Reported measurements

Pd (Fm-3m, fcc, 293 K) by measurement -> thermal conductivity 70.1 W/(m K)
Na (173 K) by measurement -> thermal conductivity 154.68 W/(m K)
ThO2 (unirradiated, 1366 K) by measurement -> thermal conductivity 2.94 W/(m K)
Ag by measurement -> thermal conductivity 391 W/(m K)